Values from experiment

composition, source, density [g/cm³]
CaB2Si2O8 (danburite), lab-measured, 2.992
"CdCrO4 (orthorhombic, 298 K)", lab-measured, 4.5
Sb (black), lab-measured, 5.3
"Al2SiO5 (Pnnm, andalusite, specific gravity)", lab-measured, 3.15
TaP, lab-measured, 11.1
"BaTiSi3O9 (benitoite, from specific gravity)", lab-measured, 3.6
Ga (302.75 K), lab-measured, 5.877
"PbWO4 (I41/a, stolzite (scheelite type), X-ray density, 298 K)", lab-measured, 8.411